Measured properties

Mn2P2O7 (C2/m, at 589 nm, least principal value) by measurement -> refractive index 1.695
Al3(PO4)2(OH)3(H2O)5 (at 589 nm, wavellite, single listed value) by measurement -> refractive index 1.54
ZnS (film, indicative value, depends on deposition) by measurement -> refractive index 2.32
GaAs (at 1250 nm, cubic, -43m) by measurement -> refractive index 3.42
(NH4)2Ca(HPO4)2(H2O) (at 589 nm, mundrabillaite, biaxial crystal) by measurement -> refractive index 1.542
InN (P63mc, wurtzite, near band gap energy, 298 K) by measurement -> refractive index 2.9
K2S4O6 (at 589 nm, middle principal value, 298 K) by measurement -> refractive index 1.6075
Ca2SiB5O9(OH)5 (at 589 nm, howlite, least principal value) by measurement -> refractive index 1.583